Measured properties

K(UO2)(AsO4)(H2O)4 (at 589 nm, abernathyite, in the basal plane) by measurement -> refractive index 1.597